Laboratory data

TiCu4 (β, incongruent, peritectic) by measurement -> melting point 885 °C
SrO by measurement -> melting point 2530 °C
ZnGa2O4 (Fd-3m, spinel) by measurement -> melting point 1900 °C
ReOCl4 by measurement -> melting point 34 °C
Ca3SiO5 (incongruent, approximate) by measurement -> melting point 2070 °C
VC (cubic) by measurement -> melting point 2730 °C
HfS (approximate) by measurement -> melting point 2150 °C
Fe2SiO4 by measurement -> melting point 1200 °C
TiCl4 by measurement -> melting point -23 °C
Rb3HfF7 by measurement -> melting point 856 °C
RbBr (Fm-3m, NaCl structure) by measurement -> melting point 693 °C
W5Si3 (incongruent) by measurement -> melting point 2370 °C